{"formula": "TlBr0.457I0.543 (at 579.1 nm, 268 K)", "source": "lab-measured", "refractive index": 2.6326}
{"formula": "Nd2(MoO4)3 (at 589 nm, least principal value)", "source": "lab-measured", "refractive index": 2.0218}
{"formula": "Ba0.25Sr0.75Nb2O6 (along c)", "source": "lab-measured", "refractive index": 2.298}
{"formula": "KMg3AlSi3O10(OH)2 (at 589 nm, phlogopite, synthetic, least principal value)", "source": "lab-measured", "refractive index": 1.548}
{"formula": "Y3Al5O12 (garnet, doped with 1.0 wt% Nd3+, 298 K)", "source": "lab-measured", "refractive index": 1.82}
{"formula": "TiN (at 632.8 nm)", "source": "lab-measured", "refractive index": 1.39}
{"formula": "Ta2O5 (film, at 550 nm, indicative, varies with preparation)", "source": "lab-measured", "refractive index": 2.14}
{"formula": "MgAl2(PO4)2(OH)2(H2O)8 (at 589 nm, gordonite, middle principal value)", "source": "lab-measured", "refractive index": 1.543}